composition & method & optical gap [eV] \\
\hline
SbTeI (light polarised E parallel to c, along c) & experiment & 1.25 \\
In2O3 (film, Sb-doped, spray deposited) & experiment & 3.9 \\
Si (amorphous, film, approximate, device-quality intrinsic PECVD film) & experiment & 1.8 \\
NaCl (band gap or two-photon absorption threshold) & experiment & 8.6 \\
As2S3 (amorphous, photon energy where absorption coefficient is 100 cm-1, 298 K) & experiment & 2.26 \\
Ge0.07GaN (P63mc, film, 5.5e+19 carriers per cm³, wurtzite, direct, n-type, sputtered at 150 W, N-deficient, UV-Vis Tauc plot, 298 K) & experiment & 2.96 \\
RuS2 (direct, 300 K) & experiment & 1.8 \\
CdO (film, 3 M% Ag-doped, SILAR-grown) & experiment & 2.18 \\
Al2O3 (film, anodic film, optical absorption) & experiment & 5.2 \\
Si (amorphous, film, hydrogenated (a-Si:H), 74 nm film on glass, ellipsometry) & experiment & 1.74 \\
ZnO (film, 1.8e+20 carriers per cm³, doped with 0.95 at% Al, Burstein-Moss shifted) & experiment & 3.55 \\
Ga2O3 (film, direct, MOCVD film on Si, approximate, spectroscopic ellipsometry) & experiment & 5.1 \\
Bi2S3 (orthorhombic, stibnite type, direct, approximate) & experiment & 1.3 \\
Cu3BiS3 (amorphous, film, direct allowed, as-deposited, optical absorption Tauc plot) & experiment & 1.79 \\
Na0.44Bi0.44Ba0.12TiO3 (ceramic, direct-gap Tauc extrapolation, UV-visible Tauc plot) & experiment & 3.14 \\
Bi2O3 (powder, α, UV-visible absorption edge) & experiment & 2.8 \\
Nd0.85K0.15MnO3 (Pnma, film, direct allowed Tauc fit, sputtered film on Si, optical transmission, 298 K) & experiment & 1.65 \\
CuInSe2 (film, solar cell absorber, 298 K) & experiment & 1.0 \\
CdGa2S4 (interpreted as direct; reports disagree, absorption, 298 K) & experiment & 3.25 \\
In2S3 (film, direct, Se-doped, Se ratio 0.04, Tauc plot, 298 K) & experiment & 1.93 \\
SiC (amorphous, film, LPCVD film on fused quartz, unintentionally n-type, optical transmission) & experiment & 3.5 \\
BN (powder, graphitic layered, approximate value, UV-vis diffuse reflectance) & experiment & 5.5 \\
Mg0.05Zn0.95O (film, 4.4e+19 carriers per cm³, n-type, Ga-doped, 3 at.% Ga in target, target composition, Tauc plot, 298 K) & experiment & 3.63 \\
Ag2In2SiS6 (at fixed absorption level 300 cm-1, optical transmission, 300 K) & experiment & 2.0 \\